compound	linear thermal expansion coefficient (measured) [10⁻⁶/K]
Ca5(PO4)3F	10
Cu2SnS3 (300 K)	7.8
Si (Fd-3m, diamond, 273 to 1673 K)	3.99
KH2AsO4 (KDP type, along a, 300 to 420 K)	24.9
U3Si (293 to 1173 K)	17.5
LaMnO3 (perovskite, undoped, 298 to 1373 K)	11.2
Cs2CuCl4 (along b, 275 K)	54.5
Os (hexagonal, in the basal plane, 298 K)	3.89
Au0.059Pt0.941 (composition converted from wt%, 373 K)	7.96
La0.8Sr0.2Cr0.5Mn0.5O3 (mean, in air, oxygen-nonstoichiometric, 337 to 708 K)	8.9
CaF2 (Fm-3m, fluorite, 293 K)	18.5
Pt (Fm-3m, fcc (A1))	8.94
(Fe0.94Cr0.06)3C (polycrystal, cementite, mean from 293 K to Curie temperature, along b, 293 K)	5
GaAs (298 to 473 K)	6.5
La0.99Ca0.01Nb0.99Al0.01O4 (C2/c, monoclinic fergusonite-type, average below the monoclinic-tetragonal transition; slightly oxygen-deficient (O4-delta))	15.1
TiO2 (tetragonal)	9
Pu (Fm-3m, δ, mean over phase range, on heating)	-10
Al2O3 (ceramic, 99.5% purity, dense, 1073 to 1273 K)	9.4
KH2AsO4 (KDP type, along a, 223 to 323 K)	24.2
CaCO3 (R-3c, calcite, along c, 293 to 373 K)	24
Cr2(MoO4)3 (Pbcn, orthorhombic Sc2(WO4)3 type, average linear, 723 to 1073 K)	0.708
GaAs (298 to 573 K)	5.93
Al(OH)3 (direction of minimum expansion, along +50 deg to [001])	-6
SiC (ceramic, sintered, density 3.10 g/cm3, 298 to 1273 K)	4
C (graphite, along c, 1000 K)	29.6
Mn3Ga0.9Sn0.1N (ceramic, antiperovskite, negative expansion range, spark plasma sintered, 279 to 338 K)	-27.5
ThO2 (298 to 1273 K)	9.44
LiIO3 (α, along a, 295 K)	25.3
Sn (293 K)	22.3
TiO2 (P42/mnm, rutile, along a, 299 to 728 K)	8.2
Ag (polycrystal, interconnect wire)	19
Pt (1200 K)	11.7